{"formula": "NbNiP2 (orthorhombic)", "source": "experimental", "unit cell": "a = 5.415 Å, b = 3.348 Å, c = 12.162 Å"}
{"formula": "La2(OH)4SO4 (powder)", "source": "experimental", "unit cell": "a = 13.988 Å, b = 3.901 Å, c = 6.452 Å"}
{"formula": "Li0.5Mn0.7Ga1.8O4 (spinel-type, cubic)", "source": "experimental", "unit cell": "a = 8.287 Å"}
{"formula": "H0.3MoO3", "source": "experimental", "unit cell": "a = 3.896 Å, b = 14.066 Å, c = 3.736 Å"}
{"formula": "NH4Cl (α, CsCl type)", "source": "experimental", "unit cell": "a = 3.87 Å"}
{"formula": "BaFe12O19 (powder, combustion-synthesised fine powder, MH fuel)", "source": "experimental", "unit cell": "a = 5.92 Å, c = 23.24 Å"}
{"formula": "SrCO3 (strontianite (aragonite type))", "source": "experimental", "unit cell": "c = 6.02 Å"}
{"formula": "Nb3Al (24.2 at.% Al)", "source": "experimental", "unit cell": "a = 5.18 Å"}